MnAs (from measured elastic compliances, 1/s11, in the basal plane) was studied experimentally, and its Young's modulus equals 38.5 GPa.
As measured, Ni2CoFeV0.5Mo0.2 (polycrystal, 1073 K) is found to have a Young's modulus of 109.2 GPa.
As measured, Al2O3 (ceramic, hot-pressed, 98.9% dense) is found to have a Young's modulus of 396 GPa.
As measured, Ir is found to have a Young's modulus of 514 GPa.
Th0.977Ca0.023O1.977 (ceramic, ThO2 + 0.5 wt% CaO, sintered, 298 K) was studied experimentally, and its Young's modulus equals 238.4 GPa.
C (Fd-3m, diamond, natural diamond) was studied experimentally, and its Young's modulus equals 1220 GPa.
As measured, Al2SiO4F2 (topaz) is found to have a Young's modulus of 300 GPa.
TiB2 (refractory fibre) was studied experimentally, and its Young's modulus equals 510 GPa.
As measured, Ca (Fm-3m, fcc) is found to have a Young's modulus of 23.4 GPa.
As measured, U is found to have a Young's modulus of 189.6 GPa.
Mo2B5 was studied experimentally, and its Young's modulus equals 670 GPa.
Pt57.5Cu14.7Ni5.3P22.5 (amorphous) was studied experimentally, and its Young's modulus equals 95 GPa.
MgSiN2 (ceramic) was studied experimentally, and its Young's modulus equals 281 GPa.
Ta (polycrystal, technically pure, vacuum-arc melted, 1970 K) was studied experimentally, and its Young's modulus equals 149 GPa.
Mo (polycrystal, recrystallised annealed wire, 298 K) was studied experimentally, and its Young's modulus equals 313.81 GPa.
Ge was studied experimentally, and its Young's modulus equals 129 GPa.
As measured, SiC (ceramic, typical polycrystalline ceramic, density 3.16 g/cm3) is found to have a Young's modulus of 422 GPa.
UO2 (ceramic, typical ceramic) was studied experimentally, and its Young's modulus equals 200 GPa.
LiF ((100) face) was studied experimentally, and its Young's modulus equals 90 GPa.
Cu (fcc) was studied experimentally, and its Young's modulus equals 117.68 GPa.
Hf was studied experimentally, and its Young's modulus equals 143 GPa.
As measured, Si3N4 (ceramic, bearing ball material) is found to have a Young's modulus of 314 GPa.
Ti3GeC2 (ceramic) was studied experimentally, and its Young's modulus equals 323 GPa.
As measured, MoSi2 (293 K) is found to have a Young's modulus of 380 GPa.
As measured, MgO (298 K) is found to have a Young's modulus of 272 GPa.
Al (99.5% pure, 298 K) was studied experimentally, and its Young's modulus equals 68.65 GPa.
Al was studied experimentally, and its Young's modulus equals 65.7 GPa.
As measured, Au (approximate bulk value) is found to have a Young's modulus of 80 GPa.
ThO2 (Fm-3m, fluorite, 298 K) was studied experimentally, and its Young's modulus equals 220 GPa.
As measured, Ta (1273 K) is found to have a Young's modulus of 151.6 GPa.
Cu (micron-sized cantilever cut inside a single grain, along [15 12 1]) was studied experimentally, and its Young's modulus equals 131 GPa.
Pd (fcc, along [110]) was studied experimentally, and its Young's modulus equals 129 GPa.